Experimental results

When CaTiO3 (perovskite, orthorhombic) is measured, the density is 4 g/cm³.
Researchers measured C (amorphous, film, ta-C, filtered cathodic vacuum arc, 75-90% sp3) and found that its density is 3.1 g/cm³.